- Pu: melting point (measured) 913.2 K
- Cs (Im-3m, bcc): melting point (measured) 301.55 K